Values from experiment

[measured] CoFe2O4 (powder, B (octahedral) site, 200-500 nm particles, for Fe, 298 K): quadrupole splitting = 0.01 mm/s
[measured] Te2O4 (for Te, 80 K): quadrupole splitting = 6.65 mm/s
[measured] Li2.99Ti2.83Fe0.13O7 (Pnma, ramsdellite, octahedral Fe(II), 7% subspectrum; electrochemically lithiated, for Fe): quadrupole splitting = 1.24 mm/s
[measured] FeSiF6(H2O)6 (for Fe, 29 K): quadrupole splitting = 3.6 mm/s
[measured] FeCoF5(H2O)7 (for Fe, 80 K): quadrupole splitting = 0.58 mm/s
[measured] FeCO3 (low temperature, for Fe): quadrupole splitting = 2.06 mm/s
[measured] Fe2.9Sn0.1O4 (powder, Sn2+ doublet, below Verwey transition, for Sn, 80 K): quadrupole splitting = 2.06 mm/s
[measured] Fe20Si13O44(OH)11 (deerite, site A, octahedral Fe2+, for Fe, 298 K): quadrupole splitting = 2.57 mm/s
[measured] Li0.61Ti0.29Fe2.07O4 (powder, spinel, tetrahedral A site, from magnetic sextet, for Fe, 77 K): quadrupole splitting = 0.02 mm/s
[measured] AuI (for Au, 4.2 K): quadrupole splitting = 4.4 mm/s
[measured] Na2NiFeF7 (for Fe, 300 K): quadrupole splitting = 0.494 mm/s
[measured] K2RuCl6 (half e2qQ of the excited state, for Ru, 4.2 K): quadrupole splitting = 0.23 mm/s